Reported measurements

formula, source, density [g/cm³]
"Al(OH)3 (P21/c, gibbsite, specific gravity)", experimental, 2.4
"NaY(SeO3)2 (Pna21, calculated from X-ray cell)", experimental, 4.1